## Lu2W3O12 (along c, 393 to 893 K)
Lab-measured results
linear thermal expansion coefficient: -8.3 10⁻⁶/K

## Al2O3 (ceramic, 99.5% purity, 298 to 1273 K)
Lab-measured results
linear thermal expansion coefficient: 7.8 10⁻⁶/K

## Sc2O3 (293 K)
Lab-measured results
linear thermal expansion coefficient: 6.6 10⁻⁶/K

## Zr2WP2O12 (ceramic, sintered with MgO additive, about 97% dense)
Lab-measured results
linear thermal expansion coefficient: -3.4 10⁻⁶/K

## MoSi2
Lab-measured results
linear thermal expansion coefficient: 7.5 10⁻⁶/K

## Si3N4 (ceramic, hot pressed)
Lab-measured results
linear thermal expansion coefficient: 3.4 10⁻⁶/K

## Pu (α, along c, 294 to 377 K)
Lab-measured results
linear thermal expansion coefficient: 29 10⁻⁶/K

## Se (amorphous, 150 K)
Lab-measured results
linear thermal expansion coefficient: 38 10⁻⁶/K